Task: give the experimental result for SiO2 (amorphous, fused silica).
Answer: Young's modulus 75.2 GPa